Laboratory data

When MgO is measured, the pressure derivative of the bulk modulus is 4.27. Researchers measured Se and found that its pressure derivative of the bulk modulus is 5.8.